CaTaCl7 (incongruent) by measurement -> melting point 218 °C
MgSiO3 (protoenstatite) by measurement -> melting point 1557 °C
AgInSe2 (I-42d, chalcopyrite) by measurement -> melting point 775 °C
AlBr3 by measurement -> melting point 97.8 °C